Reported measurements

Researchers measured FeS2 (cubic) and found that its density is 5 g/cm³. When La2CaB10O19 (C2) is measured, the density is 3.665 g/cm³. Researchers measured BaSO4 (barite, average for natural mineral samples) and found that its density is 4.47 g/cm³. When CaMnB2O5(H2O) (roweite) is measured, the density is 2.92 g/cm³. When SiO2 (β-quartz, 873 K) is measured, the density is 2.518 g/cm³. Researchers measured Ca3SiO5 (hatrurite) and found that its density is 3.02 g/cm³. When HfB2 (hexagonal) is measured, the density is 10.96 g/cm³. When SrWO4 (tetragonal) is measured, the density is 6.372 g/cm³. Researchers measured Pr2Si2O7 (type A (tetragonal), 293 K) and found that its density is 5.26 g/cm³. Researchers measured Ru (α) and found that its density is 12.2 g/cm³. Researchers measured Pb3(CO3)2(OH)2 (powder, specific gravity) and found that its density is 6.7 g/cm³. When Ca2Al2SiO7 (tetragonal, 298 K) is measured, the density is 3.048 g/cm³.